Some typical values of the band gap are 2.7 eV for CaLa2S4 and 0 eV for LiMo6S8.